Experimental results

[measured] Ni3Al (Pm-3m, polycrystal, Cu3Au type): Curie temperature = 38 K